Fe2.95Sn0.05O4 (powder, against CaSnO3 source at same temperature; magnetic pattern, Sn4+, for Sn, 80 K) | experimental | isomer shift 0.14 mm/s
FeTi (relative to pure Fe metal, for Fe) | experimental | isomer shift -0.14 mm/s
Eu0.9MoO4 (scheelite type, Eu(III) site, relative to EuF3, for Eu) | experimental | isomer shift 0.6 mm/s
FeSO4 (relative to iron metal, for Fe, 298 K) | experimental | isomer shift 1.3 mm/s
BaSnF4 (relative to CaSnO3 at RT, for Sn, 298 K) | experimental | isomer shift 3.3 mm/s
FeCO3 (siderite, against alpha-Fe; natural mineral in paleosol, for Fe) | experimental | isomer shift 1.2 mm/s
Fe2F5(H2O)7 (Fe3+ in FeF5(OH2) octahedra, relative to metallic iron at RT, for Fe, 297 K) | experimental | isomer shift 0.39 mm/s
FeSiO3 (P21/c, powder, clinoferrosilite, M1 site, Fe2+, relative to alpha-Fe, in diamond anvil cell at zero pressure, for Fe, 298 K) | experimental | isomer shift 1.2 mm/s